Values from experiment

compound & method & unit cell \\
\hline
PbGeS3 (monoclinic) & experiment & b = 10.5 Å \\